{"formula": "Zr0.25Nb0.75 (normal state, cold-worked and annealed at 700 C, 293 K)", "source": "lab-measured", "resistivity [μΩ cm]": 39}
{"formula": "Be (P63/mmc, α, hcp, in the basal plane, 298 K)", "source": "lab-measured", "resistivity [μΩ cm]": 3.1}
{"formula": "Al (99.6% purity, 473 K)", "source": "lab-measured", "resistivity [μΩ cm]": 4.9}
{"formula": "Bi (along c, 293 K)", "source": "lab-measured", "resistivity [μΩ cm]": 138}
{"formula": "C (graphite, highly ordered pyrolytic graphite, along a)", "source": "lab-measured", "resistivity [μΩ cm]": 40}
{"formula": "Bi (293 K)", "source": "lab-measured", "resistivity [μΩ cm]": 111}
{"formula": "Cd (near 273 K (temperature printed as 237 K), along c)", "source": "lab-measured", "resistivity [μΩ cm]": 7.7}
{"formula": "Bi (trigonal, 295 K)", "source": "lab-measured", "resistivity [μΩ cm]": 116}
{"formula": "In (conductivity, 298 K)", "source": "lab-measured", "resistivity [μΩ cm]": 8}
{"formula": "Al (75 K)", "source": "lab-measured", "resistivity [μΩ cm]": 0.2}
{"formula": "Ni (fcc, pure nickel, derived from samples of different purity, 300 K)", "source": "lab-measured", "resistivity [μΩ cm]": 7.2}
{"formula": "Nd (polycrystal, 1183 K)", "source": "lab-measured", "resistivity [μΩ cm]": 138}
{"formula": "Cu0.2562Au0.7438 (300 K)", "source": "lab-measured", "resistivity [μΩ cm]": 11}
{"formula": "Zn (conductivity, phonon-limited (ideal) part, 300 K)", "source": "lab-measured", "resistivity [μΩ cm]": 5.9}
{"formula": "Sc (average value, 295 K)", "source": "lab-measured", "resistivity [μΩ cm]": 61}
{"formula": "MgB2 (P6/mmm, AlB2 type, 273 K)", "source": "lab-measured", "resistivity [μΩ cm]": 8}